The gap in Cu2CdSiS4 amounts to approximately 2.45 eV.

Cu2BaSiSe4 is a semiconductor. Its gap is 2.62 eV.